Reported measurements

formula, source, hyperfine field [kOe]
"Fe2B (second of two superimposed splittings, for Fe, 4.2 K)", measured, 252
"FeOOH (Pnma, goethite, approximate, extrapolated to low temperature, for Fe)", measured, 504
"FeSn2 (for Fe, 295 K)", measured, 115
"Dy (uncertainty 10%, for Dy, 1.4 K)", measured, 5900
"CrO2 (for Cr, 0 K)", measured, 152.3
"Fe80B20 (amorphous, centre of broad distribution, for Fe, 300 K)", measured, 260
"Cr0.5Fe1.5O3 (R-3c, corundum, for Fe, 200 K)", measured, 515
"Eu3Fe5O12 (Ia-3d, garnet, first of two magnetically inequivalent Eu sites, extrapolated to 0 K, for Eu)", measured, 630